Dy2O3 has a bandgap of 5.0 eV.

LaTa3O9 possesses a bandgap of 3.87 eV.

Consider Cu3TiO4, which has a bandgap of 2.15 eV.

Take the bandgap of Sm2Ti2O7 to be 3.5 eV.

The bandgap of AgCrO2 (1.68 eV) is narrower than that of PbBi2O6 (1.92 eV).